Experimental results

composition	refractive index (experimental)
CaSrV2O6(OH)2(H2O)3 (at 589 nm, delrioite, greatest principal value)	1.866